Measured properties

## KCl (sylvite, isotropic polycrystalline average)
Measured results
shear modulus: 9.4 GPa

## Co2SiO4 (isotropic average, 500 K)
Measured results
shear modulus: 60.7 GPa

## Ag (cubic, 298 K)
Measured results
shear modulus: 28.79 GPa

## Zr
Measured results
shear modulus: 36 GPa

## CaMg(CO3)2 (dolomite, isotropic polycrystalline average)
Measured results
shear modulus: 45 GPa

## Mo (Hill average from single-crystal stiffnesses, 500 K)
Measured results
shear modulus: 119.4 GPa

## Al (along [111])
Measured results
shear modulus: 24.53 GPa

## SrO (polycrystal, cubic, 293 K)
Measured results
shear modulus: 59 GPa

## Au (along [100])
Measured results
shear modulus: 40.2 GPa

## Si (773 K)
Measured results
shear modulus: 64.3 GPa

## In (face-centered tetragonal)
Measured results
shear modulus: 3.73 GPa

## Pb (polycrystal)
Measured results
shear modulus: 5.56 GPa

## SiC (F-43m, β, ZnS type)
Measured results
shear modulus: 168 GPa

## La2CuO4 (ceramic, corrected to zero porosity)
Measured results
shear modulus: 63 GPa

## InP (F-43m, zincblende, single-crystal shear constant C', not polycrystal average)
Measured results
shear modulus: 22.5 GPa

## Ta (polycrystal, technically pure, vacuum-arc melted, 1470 K)
Measured results
shear modulus: 62.7 GPa